Values from experiment

Si (longitudinal) by measurement -> electron mass 0.915 m_e
InAs (Γ valley) by measurement -> electron mass 0.023 m_e
InAs (density-of-states, 300 K) by measurement -> electron mass 0.022 m_e
InTe (I4/mcm, tetragonal) by measurement -> electron mass 0.09 m_e
Ag2Te (β, cubic) by measurement -> electron mass 0.11 m_e
GaP (transverse) by measurement -> electron mass 0.254 m_e
Ge (L minimum, longitudinal) by measurement -> electron mass 1.64 m_e
PbS (Fm-3m, rock salt, longitudinal, 77 K) by measurement -> electron mass 0.11 m_e
Si (Fd-3m, diamond cubic, conductivity, 300 K) by measurement -> electron mass 0.26 m_e
SnO2 (in the basal plane) by measurement -> electron mass 0.3 m_e
Si (density-of-states, all six valleys) by measurement -> electron mass 1.084 m_e
GaN (300 K) by measurement -> electron mass 0.19 m_e
SnSe2 (P-3m1, trigonal, density-of-states) by measurement -> electron mass 2.9 m_e
KI (polaron mass, at 5 K or lower, 5 K) by measurement -> electron mass 0.536 m_e
Ge (band curvature mass of one valley, longitudinal, 298 K) by measurement -> electron mass 1.588 m_e
GaN (P63mc, wurtzite, density-of-states, 300 K) by measurement -> electron mass 0.19 m_e
P (black phosphorus, cyclotron mass, field perpendicular to ab plane, 1.3-3.2 meV) by measurement -> electron mass 0.362 m_e
PbSe (from low-temperature measurements, transverse) by measurement -> electron mass 0.04 m_e
Cd2PbO4 (amorphous) by measurement -> electron mass 0.3 m_e
CdTe (high-frequency mass, corrected for polar coupling) by measurement -> electron mass 0.09 m_e
InS (orthorhombic) by measurement -> electron mass 0.4 m_e
CdS (hexagonal, almost isotropic) by measurement -> electron mass 0.2 m_e
GaP (n-type, cyclotron mass, B along [110]) by measurement -> electron mass 0.334 m_e
PbSe (low temperature, longitudinal) by measurement -> electron mass 0.07 m_e